Experimental results

formula & method & linear thermal expansion coefficient [10⁻⁶/K] \\
\hline
TaC0.984 (γ, 298 to 771 K) & experiment & 6.29 \\
KMg3AlSi3O10(OH)2 (phlogopite, 273 to 373 K) & experiment & 13.5 \\
Al2O3 (density 3800 kg/m3, not fully dense) & experiment & 8 \\
Ba0.5Sr0.5Co0.8Fe0.2O3 (perovskite, mean value, oxygen-deficient, 323 to 1173 K) & experiment & 19.7 \\